Experiment gives Ba3Sr2Nb4O15 (ceramic, microwave frequency) a static permittivity of 50.
Experiments find that BaSO4 (barite, at radio frequencies, along a) has a static permittivity of 7.85.
Experiment gives Ga2O3 (C2/m, β, perpendicular to (100), along a*, 298 K) a static permittivity of 10.2.
Experiment gives TiO2 (at 1 MHz) a static permittivity of 85.